- Na2Ca2(Al2Si3O10)3(H2O)8 (at 589 nm, mesolite, single value listed): refractive index (experimental) 1.506